Measured properties

## NaBr (Fm-3m, rock salt, Hill average of single-crystal elastic constants, 295 K)
Measured results
shear modulus: 11.57 GPa